Measured properties

compound & method & Poisson's ratio \\
\hline
CaWO4 (tetragonal, Hill average of single-crystal elastic constants, 293 K) & experiment & 0.299 \\
C (diamond, CVD diamond) & experiment & 0.069 \\
SiO2 (quartz, 298 K) & experiment & 0.06 \\
KAlSi3O8 (K-feldspar) & experiment & 0.289 \\
Ti (polycrystal, unalloyed titanium) & experiment & 0.34 \\
Ge (Fd-3m, (111) face, diamond structure) & experiment & 0.25 \\
Tb (derived from other measured elastic data) & experiment & 0.261 \\
Ag (treated as isotropic solid) & experiment & 0.354 \\